In the laboratory, W shows a shear modulus of 156 GPa. In the laboratory, Ta8ZrC9 (about 92% dense, 298 K) shows a shear modulus of 157.9 GPa. In the laboratory, BeO (polycrystal, 298 K) shows a shear modulus of 161.8 GPa. In the laboratory, BeO (ceramic, α, hexagonal, about 99% pure) shows a shear modulus of 148 GPa. According to lab measurements, Bi (R-3m, A7, 298 K) has a shear modulus of 12.75 GPa. According to lab measurements, TlBr has a shear modulus of 8.9 GPa. According to lab measurements, ZrC (Fm-3m, B1, 300 K) has a shear modulus of 178 GPa. In the laboratory, WSi2 shows a shear modulus of 204 GPa.